Q: What heat capacity has been measured for (NH4)2SO4 (298.15 K)?
A: 187 J/(mol K).

Task: give the experimental result for PdO (298 K).
Answer: heat capacity 31 J/(mol K)

Task: give the experimental result for Cu (electrolytic conductor grade).
Answer: heat capacity 24 J/(mol K)

Task: give the experimental result for Gd2O3 (Ia-3, cubic, Mn2O3 type).
Answer: heat capacity 100 J/(mol K)

Q: What heat capacity has been measured for ZnSe (F-43m, zincblende, Cr2+-doped laser crystal)?
A: 50 J/(mol K).

Task: give the experimental result for C (graphite, 293 K).
Answer: heat capacity 8.3 J/(mol K)

Q: What heat capacity has been measured for ScCl3 (298.15 K)?
A: 92 J/(mol K).

Task: give the experimental result for PuF4 (298 K).
Answer: heat capacity 116 J/(mol K)

Task: give the experimental result for Ti2O3 (s-A (low-temperature), 298 K).
Answer: heat capacity 96 J/(mol K)

Task: give the experimental result for Fe2O3.
Answer: heat capacity 112 J/(mol K)

Task: give the experimental result for Mg (298.15 K).
Answer: heat capacity 25 J/(mol K)

Task: give the experimental result for Mg (room temperature or 0-100 C mean).
Answer: heat capacity 25 J/(mol K)

Q: What heat capacity has been measured for C (Fd-3m, diamond)?
A: 6.4 J/(mol K).

Task: give the experimental result for Mg (293 K).
Answer: heat capacity 25 J/(mol K)

Q: What heat capacity has been measured for Ta2H (on rising side of transition peak near 305 K, 297.08 K)?
A: 83 J/(mol K).

Q: What heat capacity has been measured for Cu (oxygen-free high-conductivity)?
A: 24 J/(mol K).